Experimental results

When Mn (P4132, β-Mn, phase stable above 727 °C) is measured, the unit cell is a = 6.29 Å.
Researchers measured SnO2 (film, tetragonal, 0.5 wt% Al-doped, nanocrystalline, 5.3 nm crystallites, 298 K) and found that its unit cell is a = 4.737 Å.
Researchers measured SrSeO4 (monoclinic) and found that its unit cell is a = 7.087 Å, b = 7.317 Å, c = 6.862 Å.
Researchers measured KCrS2 (F5_1) and found that its unit cell is a = 3.62 Å, c = 21.16 Å.
When GaAs (film, low-temperature MBE, 0.20% As antisites) is measured, the unit cell is a = 5.655 Å.
When Cu2Sn3S7 (monoclinic) is measured, the unit cell is c = 12.76 Å.
When ZrO2 (P42/nmc, film, tetragonal, second tetragonal phase in plasma-sprayed ZrO2-Y2O3 coating, may contain Y) is measured, the unit cell is a = 3.606 Å, c = 5.18 Å.
When La2CuO4 (orthorhombically distorted K2NiF4 type) is measured, the unit cell is a = 5.363 Å, b = 5.409 Å, c = 13.17 Å.